Laboratory data

## Ge (for Ge-Ge)
Measured results
bond length: 2.4 Å

## BaBiO3 (C2/m, type 2 polymorph, monoclinic, average over six O around Bi1 site, for Bi-O, 298 K)
Measured results
bond length: 2.2 Å

## NiHg(SCN)4(H2O)2 (monoclinic, for Hg-S)
Measured results
bond length: 2.5 Å

## MgLa (Pm-3m, CsCl type, for Mg-La)
Measured results
bond length: 3.4 Å

## CaPd(CN)4(H2O)5 (C3 site, uncertainty about 0.05 A, for Pd-C)
Measured results
bond length: 2 Å

## P (black, for P-P)
Measured results
bond length: 2.2 Å

## SrSnO3 (Pm-3m, perovskite, for Sr-O)
Measured results
bond length: 2.9 Å

## Na6Pd(SO3)4(H2O)2 (I41/a, other of two independent anions, for Pd-S)
Measured results
bond length: 2.3 Å

## Na3Li3Al2F12 (cryolithionite, garnet structure, average over AlF6 octahedron, for Al-F)
Measured results
bond length: 1.8 Å

## Ge3Rh5 (Ge3Rh5 type (oP16), for Ge-Rh)
Measured results
bond length: 2.4 Å

## Au (amorphous, film, first peak of W(r), for Au-Au, 77 K)
Measured results
bond length: 2.9 Å

## NaAlSi2O6 (C2/c, jadeite, C-centered clinopyroxene, mean of 4, tetrahedral site, for Si-O)
Measured results
bond length: 1.6 Å